{"formula": "TlCl", "source": "experimental", "cohesive energy [eV per atom]": 2.6}
{"formula": "InAs (F-43m, zincblende)", "source": "experimental", "cohesive energy [eV per atom]": 2.85}
{"formula": "PtBr2", "source": "experimental", "cohesive energy [eV per atom]": 2.96}
{"formula": "Xe (solid, 0 K)", "source": "experimental", "cohesive energy [eV per atom]": 0.154}
{"formula": "K (heat of atomization)", "source": "experimental", "cohesive energy [eV per atom]": 0.93}
{"formula": "Sn (α, 0 K)", "source": "experimental", "cohesive energy [eV per atom]": 3.14}
{"formula": "Ne (solid, corrected to 0 K, 0 K)", "source": "experimental", "cohesive energy [eV per atom]": 0.022}
{"formula": "Br (solid, heat of atomization of the solid at its melting point)", "source": "experimental", "cohesive energy [eV per atom]": 1.22}
{"formula": "Ar (solid)", "source": "experimental", "cohesive energy [eV per atom]": 0.08005}
{"formula": "Tl2Se", "source": "experimental", "cohesive energy [eV per atom]": 2.37}
{"formula": "Th (heat of vaporization at room temperature, 298 K)", "source": "experimental", "cohesive energy [eV per atom]": 5.92}
{"formula": "Xe (fcc)", "source": "experimental", "cohesive energy [eV per atom]": 0.16}
{"formula": "Hg (solid, at melting point, 234.3 K)", "source": "experimental", "cohesive energy [eV per atom]": 0.69}
{"formula": "Xe (solid)", "source": "experimental", "cohesive energy [eV per atom]": 0.17}
{"formula": "CoS", "source": "experimental", "cohesive energy [eV per atom]": 4.1}
{"formula": "Ti (hcp)", "source": "experimental", "cohesive energy [eV per atom]": 4.85}